Reported measurements

In the laboratory, InAs ((100) face, 15 A InAs film on GaAs, with GaAs, InAs's edge is higher) shows a size of the valence band offset of 0.17 eV.
In the laboratory, Si (amorphous SiO2 film on Si, with SiO2, Si's edge is higher) shows a size of the valence band offset of 4.4 eV.
In the laboratory, Si (with HfO2) shows a size of the valence band offset of 2.9 eV.
In the laboratory, InN (P63mc, (0001) face, wurtzite, with GaN) shows a size of the valence band offset of 0.52 eV.
In the laboratory, Ge (strained Ge on (001) Si, with Si, Ge's edge is higher) shows a size of the valence band offset of 0.81 eV.
According to lab measurements, (Al0.65Ga0.35)2O3 (β, ALD Al2O3, type I, with Al2O3, (Al0.65Ga0.35)2O3's edge is higher) has a size of the valence band offset of 0.33 eV.
In the laboratory, ZnSe ((001) face, Se-rich interface, with AlAs) shows a size of the valence band offset of 0.2 eV.
According to lab measurements, Ge ((110) face, no intralayer, Ge film on ZnSe(110), with ZnSe) has a size of the valence band offset of 1.45 eV.
In the laboratory, ZnS ((111) face, with SiO2, ZnS's edge is higher) shows a size of the valence band offset of 2.8 eV.
According to lab measurements, GaSb (with AlSb) has a size of the valence band offset of 0.4 eV.
According to lab measurements, InAs (with GaSb, GaSb's edge is higher) has a size of the valence band offset of 0.5 eV.
In the laboratory, CdS (CdS(0001) film on MoTe2(0001), with MoTe2, MoTe2's edge is higher) shows a size of the valence band offset of 0.9 eV.
In the laboratory, AlN (heterojunction listed as AlN/InN; depends on growth order, with InN) shows a size of the valence band offset of 1.32 eV.
In the laboratory, CdS (with ZnSe, ZnSe's edge is higher) shows a size of the valence band offset of 0.52 eV.
According to lab measurements, CdS (with Ge, Ge's edge is higher) has a size of the valence band offset of 1.75 eV.
According to lab measurements, InP (with Si, Si's edge is higher) has a size of the valence band offset of 0.57 eV.
In the laboratory, InSb ((110) face, amorphous Si overlayer, with Si) shows a size of the valence band offset of 0 eV.
In the laboratory, Ge (n-Ge on p-Si heterojunction, with Si, 298 K) shows a size of the valence band offset of 0.21 eV.
According to lab measurements, Ge (film, (100) face, Ge on GaAs (100)As, 14 A Ge, with GaAs, Ge's edge is higher) has a size of the valence band offset of 0.6 eV.
In the laboratory, ZnO (ZnO nanosheets on rutile TiO2 nanowires, with TiO2, ZnO's edge is higher) shows a size of the valence band offset of 0.06 eV.
According to lab measurements, GaAs (with InAs, InAs's edge is higher) has a size of the valence band offset of 0.15 eV.
According to lab measurements, Ge (average of experiments, uncertainty about 0.2 eV, with AlAs, Ge's edge is higher) has a size of the valence band offset of 0.85 eV.
In the laboratory, InAs (with GaAs, InAs's edge is higher) shows a size of the valence band offset of 0.17 eV.
According to lab measurements, InN (film, wurtzite, InN grown on GaN, c-plane sapphire substrate, with GaN, InN's edge is higher) has a size of the valence band offset of 0.93 eV.
According to lab measurements, HfO2 (film, 120 C ALD film on H-terminated diamond, with C, C's edge is higher) has a size of the valence band offset of 2.6 eV.
In the laboratory, Ge ((111) face, approximate; Ge vacuum-deposited on cleaved Si(111) 2x1, with Si, Ge's edge is higher) shows a size of the valence band offset of 0.4 eV.
According to lab measurements, BiFeO3 (with SrTiO3, BiFeO3's edge is higher) has a size of the valence band offset of 1 eV.
According to lab measurements, GaAs ((111) face, Ga-face (2x2) GaAs substrate, 20 A epitaxial Ge, with Ge) has a size of the valence band offset of 0.46 eV.
According to lab measurements, GaN (film, with Cu4O3) has a size of the valence band offset of 1.65 eV.
According to lab measurements, Ge (with ZnSe, Ge's edge is higher) has a size of the valence band offset of 1.4 eV.
According to lab measurements, Al2O3 (film, (100) face, ALD film on S-passivated n-GaAs, with GaAs, GaAs's edge is higher) has a size of the valence band offset of 3.12 eV.
In the laboratory, InAs (film, strained InAs on AlSb, InSb-like interface, with AlSb, AlSb's edge is higher) shows a size of the valence band offset of 0.17 eV.